Reported measurements

[lab-measured] La (α, hexagonal, 293 K): density = 6.19 g/cm³
[lab-measured] Fe0.92O (Fm-3m, rock salt, 298 K): density = 5.68 g/cm³